Values from experiment

| composition | unit cell, measured |
|---|---|
| Tm (cph) | a = 3.54 Å |
| BaCO3 (orthorhombic γ, 298 K) | a = 5.314 Å, b = 8.904 Å, c = 6.43 Å |
| Cu2ZnGeSe4 (reported as stannite, Cu/Zn disorder likely) | c = 11.04 Å |
| VTe (P63/mmc, B8_1) | a = 3.983 Å, c = 6.133 Å |
| Mn4Er6(SiO4)6(OH)2 (P63/m, apatite) | a = 9.28 Å, c = 6.63 Å |
| La4NiS7 (tetragonal K2NiF4 type) | c = 16.334 Å |
| SmCr3S6 (orthorhombic) | a = 12.9 Å, b = 11 Å, c = 10.63 Å |
| Eu1.1Mo6S8 (triclinic, 10 K) | a = 6.472 Å, b = 6.616 Å, c = 6.573 Å |
| KCa2AlSi7O17(OH)2(H2O)6 (hydrodelhayelite) | a = 6.648 Å, b = 23.846 Å, c = 7.073 Å |
| Ba8Cu5Si6Ge35 (Pm-3n, type-I clathrate, 298 K) | a = 10.61 Å |
| CaO | a = 4.811 Å |
| K3Ba3C60 (bcc) | a = 11.245 Å |
| RbZn4Ga5S12 (hexagonal setting, rhombohedral, along a) | a = 13.421 Å |
| Fe2Sc (P63/mmc, MgZn2 type, low-temperature phase) | a = 4.977 Å |
| Nd (α-hex) | a = 3.659 Å, c = 11.799 Å |
| Au3Zn (α'', L1c, phase below 260 °C) | a = 3.948 Å, c = 8.306 Å |
| (TaSe4)2I (I422) | a = 9.532 Å, c = 12.761 Å |
| YBa2Cu3O7 (orthorhombic) | a = 3.825 Å, b = 3.886 Å, c = 11.66 Å |
| Ba8Pt4Tm3O17.5 (Pm-3m) | a = 8.33 Å |
| Mn2Sn (P63/mmc, filled NiAs (B8) type, Mn-saturated at 475 C) | a = 4.385 Å, c = 5.504 Å |
| RbHoP2O7 (NaFeP2O7 (I) type) | a = 7.695 Å, b = 10.936 Å, c = 8.657 Å |
| Ag3ScF6 (cryolite type) | a = 5.854 Å, b = 6.037 Å, c = 8.415 Å |
| PrBi (Fm-3m, NaCl type) | a = 6.448 Å |
| Zn2(AsO4)(OH)(H2O) (legrandite) | a = 12.805 Å, b = 7.933 Å, c = 10.215 Å |